By experiment, one obtains for Be(PO3)2 (C2221, III, mean over 4-coordinate Be site, for Be-O) a bond length of 1.59 Å.
By experiment, one obtains for Mg2SiO4 (Fd-3m, spinel, average, for Mg-O) a bond length of 2.07 Å.